Laboratory data

UBe13 (powder, arc cast, 298 K) was studied experimentally, and its unit cell equals a = 10.254 Å.

As measured, CuCl (F-43m, sphalerite, 298 K) is found to have a unit cell of a = 5.416 Å.